Task: give the experimental result for SiC (film, CVD coating).
Answer: thermal conductivity 125 W/(m K)